{"formula": "Si (intrinsic, lattice mobility, drift, 300 K)", "source": "experimental", "hole mobility [cm²/(V s)]": 480}